In the laboratory, MnAl0.90Fe0.10F5 shows a Curie temperature of 18 K.

According to lab measurements, Sr2FeReO6 (I4/m, double perovskite) has a Curie temperature of 400 K.

According to lab measurements, ErNi4B has a Curie temperature of 9.6 K.

According to lab measurements, NdN has a Curie temperature of 35 K.

In the laboratory, La0.8Sr0.2CoO3 (R-3c, polycrystal, rhombohedral perovskite, from inverse magnetization extrapolation at 0.1 T, cluster-glass-like ferromagnet) shows a Curie temperature of 190 K.

According to lab measurements, Cr0.39Co0.61S2 has a Curie temperature of 275 K.

According to lab measurements, SrRuO3 (perovskite, approximate) has a Curie temperature of 160 K.

In the laboratory, MnP shows a Curie temperature of 291 K.

In the laboratory, PrB4 shows a Curie temperature of 23 K.

According to lab measurements, La0.67Sr0.22Ba0.11Mn0.8Fe0.2O3 (competing ferromagnetic and antiferromagnetic interactions) has a Curie temperature of 94 K.

According to lab measurements, Gd1.35Y1.64Pb0.02Fe3.93Mn0.62Ga0.43O12 (film, (110) epitaxial garnet film) has a Curie temperature of 438 K.

According to lab measurements, MnCoGe (P63/mmc, Ni2In type) has a Curie temperature of 260 K.